Laboratory data

formula & method & transverse speed of sound [km/s] \\
\hline
BP (F-43m, zincblende, along [100]) & experiment & 7.3 \\
SiC (ceramic, armour-grade tile, density 3.154 g/cm3) & experiment & 7.8 \\
Na0.91Ca0.09Al1.09Si2.91O8 (plagioclase, displacement along [1-10], along [110]) & experiment & 3.69 \\
(ZrO2)0.835(Y2O3)0.165 (Fm-3m, fluorite, Hill average from single-crystal constants, 298 K) & experiment & 3.881 \\
CaMgSi2O6 (diopside, displacement along [001], along [100]) & experiment & 4.1 \\
CaMg(CO3)2 (trigonal, Hill average from measured single-crystal stiffnesses, 298 K) & experiment & 3.994 \\
LiCl (Fm-3m, rock salt, Hill average of measured single-crystal constants, 295 K) & experiment & 3.046 \\
Mg1.86Fe0.14SiO4 (olivine, displacement along [010], along [101]) & experiment & 4.662 \\
SiO2 (quartz, quasi-shear, polarised along [001], along [100], 293 K) & experiment & 5.1145 \\
Cu (along [111], 293 K) & experiment & 2.14 \\
CaMgSi2O6 (diopside, displacement along [100], along [011]) & experiment & 4.19 \\
MnO (293 K) & experiment & 3.59 \\
Mg1.82Fe0.18SiO4 (Fd-3m, ringwoodite (γ), isotropic aggregate average) & experiment & 5.68 \\
GeO2 (rutile, 298 K) & experiment & 4.9 \\
Mg0.8Fe0.2SiO3 (bronzite (orthopyroxene), displacement along [001], along [010]) & experiment & 4.937 \\
Mg0.7Fe0.3SiO3 (orthopyroxene, 298 K) & experiment & 4.59 \\
Mg0.85Fe0.15SiO3 (orthopyroxene, displacement along [100], along [011]) & experiment & 4.815 \\
Mg0.75Fe0.36Al1.90O4 (Fd-3m, spinel, along [001]) & experiment & 6.124 \\
SiO2 (β-quartz, along c, 853 K) & experiment & 3.78 \\
Re (along c, 293 K) & experiment & 2.87 \\
CdTe (F-43m, zincblende, 300 K) & experiment & 1.7 \\
CdTe (F-43m, zincblende, TA2 branch, along [110]) & experiment & 1.86 \\
KF (Fm-3m, rock salt, Hill average of single-crystal constants, 295 K) & experiment & 2.571 \\
SiO2 (amorphous, 298 K) & experiment & 3.767 \\
RbNiF3 (hexagonal, along c) & experiment & 2.7 \\
Pd80P20 (amorphous) & experiment & 1.63 \\
CoSb3 (Im-3, skutterudite, 95% dense, 298 K) & experiment & 2.8 \\
C60 (fcc) & experiment & 2.1 \\
Fe (isotropic average) & experiment & 3.2 \\
Ba8Al15Si31 (clathrate, sample B, 298 K) & experiment & 3.58 \\
NiF2 (P42/mnm, rutile, isotropic Hill average from single-crystal elastic constants, 300 K) & experiment & 3.088 \\
CdTiO3 (perovskite, isotropic aggregate value) & experiment & 3.99 \\